Measured properties

| compound | work function [eV], experimental |
|---|---|
| Re (zero-temperature intercept of linear fit in T) | 4.93 |
| W ((001) face) | 4.52 |
| W (polycrystal, Richardson value with fitted prefactor) | 4.5 |
| K (average of reported values) | 2.22 |
| Au (fcc) | 5.22 |
| Ag (Fm-3m, (100) face, fcc) | 4.64 |
| Ta (thermionic) | 4.19 |
| Ag | 4.08 |
| Zr | 4.15 |
| Al ((111) face, clean surface) | 4.24 |
| PbS | 4.8 |
| Co | 4.63 |
| TiB2 (extrapolated to 0 K from linear high-temperature dependence) | 4.08 |
| Mg (approximate, surface state affects value) | 3.7 |
| CoO (film, polycrystalline) | 4.6 |
| Mo | 4.26 |
| Cs2CO3 (film, before annealing) | 3.45 |
| W ((100) face, CVD coating from WF6, approximate value) | 4.7 |
| La2O3 (effective Richardson value) | 2.5 |
| Fe (Im-3m, bcc) | 4.6 |
| Fe | 4.46 |
| W ((322) face, 78 K) | 4.7 |
| Ti (P63/mmc, hcp) | 4.33 |
| Ru | 4.7 |
| W ((100) face) | 4.4 |
| Yb2O3 (apparent, from Richardson plot) | 2.75 |
| W (average, thermionic cathode) | 4.53 |
| Ge (diamond) | 4.8 |
| Sr | 2.59 |
| La2O3 | 2.5 |
| ZrB (Richardson work function) | 4.48 |
| Ni | 5.35 |